Values from experiment

compound & method & Curie temperature [K] \\
\hline
MnCu2Al (ordered β-phase) & experiment & 630 \\
La0.75Ca0.25MnO3 & experiment & 255 \\
Gd3Y3Fe23 (Fm-3m, powder, Th6Mn23 type) & experiment & 572 \\
Ni0.35Zn0.65Fe2O4 (spinel, approximate value) & experiment & 435 \\
SrFe12O19 (hexagonal) & experiment & 733 \\
SrFe6Cr6O19 & experiment & 400 \\
Ni0.91Cr0.09 & experiment & 105 \\
GdIr2 & experiment & 90 \\
La0.65Ca0.3K0.05MnO3 (Pnma, polycrystal, orthorhombic perovskite) & experiment & 285 \\
EuNiSi3 (I4/mmm, polycrystal, ThCr2Si2 type, transition from antiferromagnetic to ferromagnetic state on cooling, approximate) & experiment & 35 \\
NpAl3 (Pm-3m, powder, AuCu3 type) & experiment & 62.5 \\
La0.65Sr0.3Ce0.05Mn0.95Cu0.05O3 (rhombohedral) & experiment & 330 \\
Y3Cr0.25Fe4.75O12 & experiment & 515 \\
Mn1.13Ni1.03Fe0.23Ge0.61 (P63/mmc, polycrystal, Ni2In type, melt-spun ribbon, at 0.1 T) & experiment & 186 \\
ErFe4B & experiment & 620 \\
RbMnFe(CN)6 (I-4m2, low-temperature tetragonal, field-cooled at 10 Oe) & experiment & 11.3 \\
GdNi (crystalline) & experiment & 81 \\
Ni53.96Mn21.86Ga24.18 (powder, on heating, after ordering anneal) & experiment & 348.7 \\
MnCo2O4 (spinel, approximate) & experiment & 170 \\
Zn0.25Fe2.75O3.75F0.25 & experiment & 470 \\
Mn0.667Ga0.333 (tetragonal δ, measured in 4 kOe) & experiment & 748 \\
CeMn2Ge2 & experiment & 316 \\
Tb (hexagonal) & experiment & 221 \\
Tb (α) & experiment & 219.5 \\